Laboratory data

composition & method & Knoop hardness [kgf/mm²] \\
\hline
Al23O27N5 (Fd-3m, ceramic, γ, cubic spinel) & experiment & 1850 \\
GaN (F-43m, zincblende) & experiment & 1830 \\
SiO2 (amorphous) & experiment & 460 \\
Si3N4 (0.1 kgf load) & experiment & 1500 \\
KBr (200 g load, along [110]) & experiment & 5.9 \\
SrF2 & experiment & 150 \\